Laboratory data

GdB66 (YB66 type, electrical conductivity) by measurement -> band gap 0.87 eV
SnTe (approximate, 4 K) by measurement -> band gap 0.3 eV
GaAs (F-43m, zinc blende, direct, at liquid nitrogen or helium temperature, reflectivity) by measurement -> band gap 1.55 eV
SiC (alpha) by measurement -> band gap 2.9 eV
SiO2 (amorphous, film, approximate, not necessarily direct, photoconductivity onset) by measurement -> band gap 9.0 eV
MnSi1.7 (resistivity vs temperature) by measurement -> band gap 0.5 eV
CdSb (298 K) by measurement -> band gap 0.46 eV
PbSe (Fm-3m, NaCl type) by measurement -> band gap 0.29 eV
ZrO2 (film, crystalline anodic oxide on Zr) by measurement -> band gap 5.0 eV
AgGaSe2 (I-42d, chalcopyrite, direct) by measurement -> band gap 1.74 eV
TiO2 (Pbca, brookite, approximate value) by measurement -> band gap 3.2 eV
SiC (4H, indirect) by measurement -> band gap 3.2 eV